Measured properties

[experimental] ZnO (P63mc, film, wurtzite, direct, annealed at 400 °C, Tauc plot and derivative): optical gap = 3.23 eV
[experimental] Ge0.07GaN (P63mc, film, 1.6e+16 carriers per cm³, wurtzite, direct, n-type, sputtered at 100 C, 120 W, UV-Vis absorption, 298 K): optical gap = 3.14 eV
[experimental] PbTe (approximate; linear fit extrapolated to 0 K, optical absorption, 0 K): optical gap = 0.18 eV
[experimental] SbSI (optical absorption): optical gap = 1.92 eV
[experimental] BiOBr (powder, tetragonal, absorption onset, microflowers made of nanosheets, UV-vis diffuse reflectance, 298 K): optical gap = 2.88 eV
[experimental] ZnS (approximate value, optical absorption edge): optical gap = 3.6 eV
[experimental] SiC (F-43m, 3C (zinc blende), exciton energy gap, exciton binding energy not added, 4.2 K): optical gap = 2.39 eV
[experimental] Si (amorphous, film, CVD at 550 C, Tauc plot): optical gap = 1.44 eV
[experimental] BaTiO3 (optical measurement): optical gap = 3.3 eV
[experimental] CuGaO2 (film, delafossite): optical gap = 3.6 eV
[experimental] MoO3 (absorption edge from [F(R)hv]^2 plot, UV-Vis diffuse reflectance): optical gap = 3.39 eV
[experimental] Zn0.9Li0.1O (film, direct, nominal Li content, sol-gel film on glass, Tauc plot): optical gap = 3.27 eV